Reported measurements

In the laboratory, Pb shows a work function of 4 eV.
In the laboratory, Ag (film, deposited at 140 K or 300 K, same after annealing) shows a work function of 4.4 eV.
In the laboratory, TaC (298 K) shows a work function of 3.9 eV.
According to lab measurements, Ba3Eu4O9 (thermionic, 1300 K) has a work function of 2.4 eV.
According to lab measurements, Ni (approximate value) has a work function of 5 eV.
In the laboratory, La (value at 0 K) shows a work function of 3.3 eV.
According to lab measurements, Ag has a work function of 4.6 eV.
According to lab measurements, W (polycrystal, outgassed and annealed at high temperature in high vacuum) has a work function of 4.5 eV.
According to lab measurements, CuSbS2 has a work function of 4.7 eV.
In the laboratory, MoSe2 (film, few-layer MBE film on HfSe2) shows a work function of 5.1 eV.
In the laboratory, La (film, polycrystalline) shows a work function of 3.5 eV.
According to lab measurements, Cd0.5Zn0.5S (powder) has a work function of 4.8 eV.
In the laboratory, Hf (polycrystal, preferred literature value) shows a work function of 3.6 eV.
In the laboratory, Hf (Richardson plot, bulk metal) shows a work function of 3.5 eV.
In the laboratory, Cu (one particular crystal face) shows a work function of 4.6 eV.
In the laboratory, Cr (Richardson value, extrapolated to 0 K) shows a work function of 4.6 eV.
According to lab measurements, Ag (clean surface) has a work function of 4.7 eV.
In the laboratory, Pb (film, evaporated, laser-cleaned, at 1 MV/m field, not Schottky-corrected, 298 K) shows a work function of 3.9 eV.
According to lab measurements, MoO2 (film, polycrystalline thin film) has a work function of 5.9 eV.
According to lab measurements, Ni (mean of scattered literature measurements) has a work function of 4.8 eV.
According to lab measurements, C (film, graphite, colloidal graphite coating, not atomically clean, 298 K) has a work function of 4.7 eV.
According to lab measurements, Ga has a work function of 4.2 eV.
According to lab measurements, Cu (film, relative to Ag standard at 4.33 eV) has a work function of 4.5 eV.
In the laboratory, CaB6 (effective Richardson value) shows a work function of 2.9 eV.
In the laboratory, Hf (above the allotropic transition point) shows a work function of 3.5 eV.
In the laboratory, Mo shows a work function of 4.2 eV.
According to lab measurements, LaB6 ((211) face, clean, bulk B/La = 6.09, 298 K) has a work function of 3 eV.
According to lab measurements, Ca (film, polycrystalline) has a work function of 2.9 eV.
In the laboratory, Al (polycrystal, preferred literature value) shows a work function of 4.2 eV.
According to lab measurements, Fe ((111) face) has a work function of 4.8 eV.
In the laboratory, TiO shows a work function of 4.7 eV.
According to lab measurements, Zr0.8U0.2C (apparent (Richardson) work function, fused sample, below 1610 K) has a work function of 3.5 eV.